Experimental results

compound & method & bulk modulus [GPa] \\
\hline
Mo (polycrystal, bcc, 293 K) & experiment & 261.2 \\